compound, source, density [g/cm³]
Na2Ni(SO4)2(H2O)4 (nickelblödite), experimental, 2.4
NiMn0.02Fe1.9O4 (X-ray density), experimental, 5.4
NiFe2O4 (theoretical (fully dense) density), experimental, 5.4
TlNO3, experimental, 5.5
"Pb0.9La0.1(Zr0.65Ti0.35)0.975O3 (ceramic, PLZT 10/65/35)", experimental, 7.8
Na, experimental, 0.99
"XeO2F2 (orthorhombic, 298 K)", experimental, 4.1
Ag3.19Ba6Sn4.20S16 (cubic), experimental, 4.5